La2Co7 (R-3m, β, Gd2Co7 type) | measured | unit cell a = 5.11 Å, c = 36.69 Å